Laboratory data

[measured] ZnCr2S4: magnetic order = antiferromagnetic
[measured] PrNi2B2C: magnetic order = antiferromagnetic